Values from experiment

ZnCl2 (298 K) | experimental | formation enthalpy -416 kJ/mol
ZrBr4 (298 K) | experimental | formation enthalpy -761 kJ/mol
PbO (P4/nmm, litharge (red), 298.15 K) | experimental | formation enthalpy -220 kJ/mol
GdPd (298 K) | experimental | formation enthalpy -165 kJ/mol
Co0.93Se (recalculated from high-temperature measurements, 298.15 K) | experimental | formation enthalpy -53 kJ/mol
PbO2 (298 K) | experimental | formation enthalpy -290 kJ/mol
Li2C2 (Immm, orthorhombic, 298.15 K) | experimental | formation enthalpy -60 kJ/mol
SnO (298 K) | experimental | formation enthalpy -281 kJ/mol
ZrO2 (baddeleyite, 298 K) | experimental | formation enthalpy -1100 kJ/mol
CsBr (298.15 K) | experimental | formation enthalpy -405 kJ/mol
CuCl | experimental | formation enthalpy -137 kJ/mol
Zn2TiO4 (tetragonal, 298 K) | experimental | formation enthalpy -1650 kJ/mol
ZrBr2 | experimental | formation enthalpy -405 kJ/mol
TiBr2 (298 K) | experimental | formation enthalpy -406 kJ/mol
AmCl3 (298.15 K) | experimental | formation enthalpy -978 kJ/mol
HgS (metacinnabar, 298 K) | experimental | formation enthalpy -47 kJ/mol